Q: What extinction coefficient has been measured for Si (amorphous, at 1060 nm, 298 K)?
A: 0.05.